Laboratory data

Experiment gives KClO4 (rhomb, 298 K) a standard entropy of 151 J/(mol K). Experiments find that Pb3O4 (298 K) has a standard entropy of 211 J/(mol K). Experiments find that Eu (Im-3m, bcc, 298 K) has a standard entropy of 77.82 J/(mol K). Experiments find that BAs (F-43m, 298 K) has a standard entropy of 31.5 J/(mol K). Experiments find that UO3 (298 K) has a standard entropy of 98.58 J/(mol K). Experiments find that Ni0.80Se (298.15 K) has a standard entropy of 64.1 J/(mol K). Experiments find that CuSO4 (298 K) has a standard entropy of 109 J/(mol K). Experiments find that CaTiO3 (298 K) has a standard entropy of 93.8 J/(mol K). Experiments find that Sn (gray tin, 298 K) has a standard entropy of 44.14 J/(mol K). Experiment gives ZnTe (298 K) a standard entropy of 78.2 J/(mol K). Experiment gives As2O3 (clauderite, 298 K) a standard entropy of 113.3 J/(mol K). Experiment gives HBO2 (monoclinic, 298 K) a standard entropy of 38 J/(mol K).